formula & method & optical gap [eV] \\
\hline
Si (film, photoconductivity threshold) & experiment & 1.14 \\
Sb2Te3 (infrared transmission) & experiment & 0.3 \\
MgO & experiment & 7.8 \\
ZnO (film, Nb-doped, direct, sputtered at 400 C, optical transmittance) & experiment & 3.34 \\
ZnO (P63mc, film, wurtzite, pulsed laser deposited film on sapphire, optical transmittance) & experiment & 3.37 \\
ZnO (amorphous, film, direct, spray-pyrolysed film from zinc acetate, Tauc plot) & experiment & 3.2 \\
TlGaSe2 (indirect exciton absorption edge, not corrected for exciton binding, free-carrier absorption, 77 K) & experiment & 2.08 \\
K0.44Bi0.44Ba0.12TiO3 (ceramic, direct, (αhν)^2 plot, UV-visible Tauc plot) & experiment & 3.09 \\
MoSe2 (monolayer, approximate value) & experiment & 1.7 \\
ZnGeN2 (film, annealed near 800 C, reduced cation disorder, Zn-poor, PLE Tauc-like plot, 298 K) & experiment & 3.26 \\
As2Se3 (amorphous, optical absorption and reflectivity) & experiment & 1.73 \\
CdTe (film, electrodeposited, UV-Vis absorption) & experiment & 1.44 \\
Te (photon energy where absorption coefficient is 100 cm-1, along c, 298 K) & experiment & 0.37 \\
Ge20Sb25S55 (amorphous, photon energy where absorption coefficient is 10^2 (cm-1 presumed), optical absorption edge, 424 K) & experiment & 1.32 \\
ZrO2 (powder, monoclinic, crystallite size 32.9 nm, about 4% tetragonal phase, diffuse reflectance) & experiment & 5.03 \\
GaN0.03As0.17P0.80 (film, epitaxial layer on GaP, optical absorption) & experiment & 1.85 \\